Experimental results

- Cu3Al4(PO4)3(OH)9(H2O)4 (zapatalite): density (lab-measured) 3.016 g/cm³
- ZnCO3 (smithsonite, mean specific gravity of gem material): density (lab-measured) 4.35 g/cm³
- Li3PO4 (Pnma, orthorhombic (S1_2)): density (lab-measured) 2.45 g/cm³
- Cu (cubic): density (lab-measured) 9 g/cm³
- GaP (300 K): density (lab-measured) 4.1297 g/cm³
- TiC: density (lab-measured) 4.93 g/cm³
- W5Si3: density (lab-measured) 14.523 g/cm³
- (NH4)2OsCl6 (Fm-3m, cubic): density (lab-measured) 2.93 g/cm³
- CO2 (solid): density (lab-measured) 1.568 g/cm³
- AuBr: density (lab-measured) 7.9 g/cm³
- CaFeSi2O6 (hedenbergite): density (lab-measured) 3.56 g/cm³
- RbO2: density (lab-measured) 3 g/cm³
- LaNi5H6.7: density (lab-measured) 6.3 g/cm³
- ErFeO3 (Pnma, orthorhombic perovskite): density (lab-measured) 8.08 g/cm³
- Pu (δ′, body-centred tetragonal, 750 K): density (lab-measured) 16.01 g/cm³
- ZnO (P63mc, zincite, from specific gravity): density (lab-measured) 5.7 g/cm³